Reported measurements

composition & method & diffusion prefactor D0 [cm²/s] \\
\hline
Ti (Im-3m, β (bcc), low-temperature range of non-Arrhenius data, for V, 1173 to 1523 K) & experiment & 0.00031 \\